Measured properties

composition & method & density [g/cm³] \\
\hline
Y(OH)3 & experiment & 3.9 \\
Pb3SeO5 (orthorhombic, X-ray density) & experiment & 8 \\
Ca2FeAl2Si3O12(OH) (epidote) & experiment & 3.4 \\
ZrN & experiment & 7.1 \\
Cu2Mo6S8 (rhombohedral Chevrel phase) & experiment & 5.8 \\
PbFCl (matlockite) & experiment & 7.1 \\
Al2O3 (R-3c, corundum (α), given as specific gravity) & experiment & 4 \\
Ni9Sb2S8 (P4/mmm, tučekite, calculated from cell) & experiment & 6.2 \\
Mn3O4 & experiment & 4.8 \\
Cu (polycrystal, commercial wire, softened by heating to redness and quenching in water) & experiment & 8.9 \\
Cu6As (P63/mmc, algodonite, calculated from the measured cell) & experiment & 8.7 \\
Al (near STP) & experiment & 2.7 \\
Tl2LiScCl6 (undoped) & experiment & 4.4 \\
Zn (P63/mmc, hcp, 293 K) & experiment & 7.2 \\
UO2 (pitchblende) & experiment & 11 \\
Rh (fcc) & experiment & 12 \\
CdAl2S4 (I-4, direct experimental density, not x-ray) & experiment & 3 \\
CuPb4(SeO3)3(OH)Cl3 (triclinic, calculated from X-ray cell) & experiment & 5.2 \\
K3Li2Nb5O15 & experiment & 4.4 \\
W (Im-3m, bcc, theoretical full density) & experiment & 19 \\
HgS (cinnabar, 288 to 293 K) & experiment & 8.1 \\
CoCO3 & experiment & 4.2 \\
Na3SbS4(H2O)9 & experiment & 1.8 \\
S (293 K) & experiment & 2 \\
Al5Ba4 (P63/mmc) & experiment & 3.9 \\
H2O (ice, average specific gravity) & experiment & 0.91 \\
TlCl (Pm-3m, cubic) & experiment & 7 \\
LiCl (298 K) & experiment & 2.1 \\
CrCl3(H2O)6 (light green isomer, pentaaquachloro chloride monohydrate) & experiment & 1.8 \\
Rh (given as specific gravity) & experiment & 12 \\
Sm0.58Y0.42S & experiment & 5.8 \\
Cu (native mineral, specific gravity) & experiment & 8.8 \\